MgSr (Pm-3m, B2) by measurement -> unit cell a = 3.91 Å
YBa2Cu3O6 (P4/mmm, tetragonal) by measurement -> unit cell a = 3.87 Å, c = 11.85 Å
ZnMnGeO4 (olivine) by measurement -> unit cell a = 5.03 Å, b = 10.76 Å, c = 6.3 Å
CaTiO3 (perovskite, idealised pseudocubic cell; true cell orthorhombic below 900 C) by measurement -> unit cell a = 3.83 Å
Na3Bi (P63/mmc, Na3As type) by measurement -> unit cell a = 5.46 Å, c = 9.67 Å
LaBO3 (H-LaBO3 (high-temperature, monoclinic)) by measurement -> unit cell a = 6.35 Å, b = 5.08 Å, c = 4.19 Å
ErHg2 (P-3m1, CeCd2 type) by measurement -> unit cell a = 4.79 Å, c = 3.44 Å
CoO (low-temperature monoclinic, 77 K) by measurement -> unit cell a = 5.18 Å, b = 3.02 Å, c = 3.02 Å
La0.8Ca0.2Cr0.78Co0.1Fe0.12O3 (powder, orthorhombic perovskite) by measurement -> unit cell a = 5.51 Å, b = 7.76 Å, c = 5.48 Å
W (bcc, 298 K) by measurement -> unit cell a = 3.17 Å
Fe3O4 (film, magnetite, polycrystalline film on Si) by measurement -> unit cell a = 8.39 Å
LiInGe (cubic) by measurement -> unit cell a = 6.3 Å
TaC (Fm-3m, powder, NaCl type, 300 K) by measurement -> unit cell a = 4.45 Å
NpP2O7 (α, cubic) by measurement -> unit cell a = 8.59 Å
N (β) by measurement -> unit cell a = 4.04 Å
Bi2Se3 (Sb2S3 type) by measurement -> unit cell a = 11.83 Å, b = 4.09 Å, c = 11.62 Å